Values from experiment

When Zr0.85Ca0.15O1.85 (Fm-3m, fluorite, for O, 973 to 1373 K) is measured, the diffusion prefactor D0 is 0.01 cm²/s.
Researchers measured Ge (for Li, 423 to 1173 K) and found that its diffusion prefactor D0 is 0.0013 cm²/s.
When Ti0.9Cr0.1 (for Cr, 1173 to 1473 K) is measured, the diffusion prefactor D0 is 0.02 cm²/s.
Researchers measured Ge (for Fe, 1023 to 1173 K) and found that its diffusion prefactor D0 is 0.13 cm²/s.
Researchers measured U (polycrystal, γ, for U, 1073 to 1313 K) and found that its diffusion prefactor D0 is 0.0018 cm²/s.
When Fe0.8959Si0.1041 (chemical diffusion, for Si, 1173 to 1373 K) is measured, the diffusion prefactor D0 is 1.66 cm²/s.
Researchers measured Ta (α, for H, 273 to 433 K) and found that its diffusion prefactor D0 is 0.00061 cm²/s.
Researchers measured Cu0.407Ni0.279Zn0.314 (polycrystal, for Zn, 1033 to 1249 K) and found that its diffusion prefactor D0 is 1.13 cm²/s.
When Fe (bcc, interstitial diffusion, for C) is measured, the diffusion prefactor D0 is 0.011 cm²/s.
When Pb (fcc, self-diffusion, for Pb) is measured, the diffusion prefactor D0 is 1.37 cm²/s.
Researchers measured ZnCr2O4 (spinel, for Zn) and found that its diffusion prefactor D0 is 60 cm²/s.
Researchers measured TiAl (P4/mmm, L1_0, for Cr) and found that its diffusion prefactor D0 is 44 cm²/s.
Researchers measured Cu0.55Zn0.45 (β-brass, below 1100 K, for Cu) and found that its diffusion prefactor D0 is 0.038 cm²/s.
When Mg (polycrystal, for Ag, 749 to 894 K) is measured, the diffusion prefactor D0 is 0.34 cm²/s.
When SiO2 (amorphous, type 3 silica, for Na, 1013 to 1473 K) is measured, the diffusion prefactor D0 is 0.00594 cm²/s.
Researchers measured Ti (polycrystal, β, high-activation-energy term of two-exponential fit, for P, 1218 to 1873 K) and found that its diffusion prefactor D0 is 5 cm²/s.